Reported measurements

Experiment gives Ir (4s1/2, for Ir) a core-level binding energy of 690 eV. Experiment gives (ZrO2)0.91(Y2O3)0.09 (film, 3d5/2, 1 nm film on Si(100), C 1s at 285.0 eV, for Zr) a core-level binding energy of 183 eV. Experiment gives Au (3d3/2, for Au) a core-level binding energy of 2291 eV. Experiments find that FeTi (3p, relative to Fermi level, for Ti) has a core-level binding energy of 33.2 eV. Experiments find that WO3 (film, 4f5/2, for W) has a core-level binding energy of 37.3 eV. Experiment gives Pd(CN)2 (3d5/2, for Pd) a core-level binding energy of 339.6 eV. Experiments find that Pd0.574Ag0.426 (3d5/2, for Pd) has a core-level binding energy of 334.8 eV. Experiments find that AlF3 (powder, η, F 1s, main species, charge reference C 1s 285 eV, for F) has a core-level binding energy of 689.1 eV. Experiments find that Fe3O4 (Fe 2p1/2, component in corrosion layer on steel, for Fe) has a core-level binding energy of 724.4 eV. Experiments find that Cu2ZnSnS4 (2p3/2, for Cu) has a core-level binding energy of 932.3 eV. Experiment gives Ce2(SO4)3(H2O)8 (3d5/2, relative to vacuum level, for Ce) a core-level binding energy of 889.9 eV. Experiments find that Ni0.406Ir0.594 (4f7/2, relative to Fermi level, for Ir) has a core-level binding energy of 60.45 eV. Experiment gives Se (film, Se 3d5/2, Se deposited on Pt(111), for Se) a core-level binding energy of 54.8 eV. Experiment gives CaCO3 (film, 2p3/2, for Ca) a core-level binding energy of 347.6 eV. Experiments find that Au (4d3/2, for Au) has a core-level binding energy of 353.3 eV. Experiments find that U (5p3/2, for U) has a core-level binding energy of 192 eV. Experiments find that Si (1s, relative to valence band top, for Si) has a core-level binding energy of 1839.1 eV. Experiment gives BaF2 (5p, relative to vacuum, charging corrected, for Ba) a core-level binding energy of 19.3 eV. Experiments find that La0.5Sr0.5Co0.8Ga0.2O3 (ceramic, Sr 3d5/2, lowest-energy component from curve fit, oxygen-deficient (3-delta), for Sr) has a core-level binding energy of 131.6 eV. Experiment gives CuO (2p3/2, literature average, for Cu) a core-level binding energy of 933.6 eV. Experiment gives P (1s, for P) a core-level binding energy of 2143 eV. Experiment gives Cr (2p1/2, relative to Fermi level, for Cr) a core-level binding energy of 583.8 eV. Experiment gives Al (Al 2s, metal peak under surface oxide, referenced to oxide Al 2s at 121.0 eV, for Al) a core-level binding energy of 118.7 eV. Experiment gives Tl (5p3/2, for Tl) a core-level binding energy of 73 eV.